Reported measurements

RbCl (at 5 kHz, 298 K) by measurement -> static permittivity 4.9